| Compound | E_g (eV) |
|---|---|
| CrPS4 (C2) | 2.0 |
| Cr7C3 | 0 |